Researchers measured LaNi3In6 (LaNi3In6 type) and found that its unit cell is a = 4.388 Å, b = 7.574 Å, c = 12.11 Å. When (H3O)Fe3(OH)6(SO4)2 (R-3m, hydronium jarosite) is measured, the unit cell is a = 7.347 Å, c = 16.994 Å. Researchers measured Ta (Im-3m, bcc, 293 K) and found that its unit cell is a = 3.296 Å. Researchers measured CuI (hP4) and found that its unit cell is a = 4.31 Å. When YBa2Cu3O7 (orthorhombic) is measured, the unit cell is a = 3.81 Å, b = 3.88 Å, c = 11.63 Å. When Na7U6F31 (R-3) is measured, the unit cell is a = 14.72 Å, c = 9.84 Å. Researchers measured Mo2S3 and found that its unit cell is a = 8.633 Å, b = 3.208 Å, c = 6.092 Å. When SiO2 (coesite) is measured, the unit cell is a = 7.2 Å, c = 7.2 Å. When Al2Si2O5(OH)4 (halloysite, pseudo-hexagonal cell) is measured, the unit cell is a = 5.1 Å, b = 8.9 Å, c = 7.2 Å. Researchers measured UB12 (face-centered cubic) and found that its unit cell is a = 7.473 Å. Researchers measured AgInSe2 (I-42d, chalcopyrite) and found that its unit cell is a = 6.092 Å, c = 11.64 Å. Researchers measured KN3 (I4/mcm, tetragonal, F5_2) and found that its unit cell is a = 6.09 Å, c = 7.06 Å. When InFeCoO4 (Fd-3m, spinel) is measured, the unit cell is a = 8.638 Å. When Sn2Sb6Se11 (orthorhombic) is measured, the unit cell is a = 26.604 Å, b = 21.068 Å. Researchers measured SrLaAlO4 (film, 20 nm strained film on SrTiO3) and found that its unit cell is c = 12.7 Å. Researchers measured Mn2SiS4 (orthorhombic) and found that its unit cell is a = 12.61 Å.